NbSi2 (load 50 g) was studied experimentally, and its microindentation hardness equals 1050 kgf/mm².
RhBi2 (α, 10 g load, mean value) was studied experimentally, and its microindentation hardness equals 230 kgf/mm².
As measured, V3Si (Pm-3n, A15, 100 g load) is found to have a microindentation hardness of 1500 kgf/mm².
TiC (film, deposited at 830 °C, 298 K) was studied experimentally, and its microindentation hardness equals 2960 kgf/mm².
NbN (cubic) was studied experimentally, and its microindentation hardness equals 1400 kgf/mm².
As measured, Zr0.7Y0.5Pr0.1O2.3 (Fm-3m, cubic fluorite) is found to have a microindentation hardness of 1320 kgf/mm².
As measured, W3Si (cubic) is found to have a microindentation hardness of 770 kgf/mm².
As measured, MgAl2O4 (Fd-3m, spinel) is found to have a microindentation hardness of 1320 kgf/mm².
As measured, CuAl2 (intermetallic layer in Al-Cu diffusion couple) is found to have a microindentation hardness of 413 kgf/mm².
Cr23C6 (50-200 g load) was studied experimentally, and its microindentation hardness equals 1000 kgf/mm².
Ta3B2 (load 50 g) was studied experimentally, and its microindentation hardness equals 2770 kgf/mm².
As measured, TiC (film, 293 K) is found to have a microindentation hardness of 3200 kgf/mm².
As measured, Nb4Si (100 g load) is found to have a microindentation hardness of 550 kgf/mm².
VN (cubic) was studied experimentally, and its microindentation hardness equals 1520 kgf/mm².
As measured, CdSnAs2 (I-42d, chalcopyrite) is found to have a microindentation hardness of 395 kgf/mm².